SiC (P63mc, 4H, density-of-states, all 3 valleys combined) was studied experimentally, and its electron mass equals 0.77 m_e.